Values from experiment

In the laboratory, Na2Al2Si3O10(H2O)2 (Fdd2, natrolite, from X-ray cell) shows a density of 2.2 g/cm³.
In the laboratory, BP (F-43m, sphalerite, 300 K) shows a density of 2.9 g/cm³.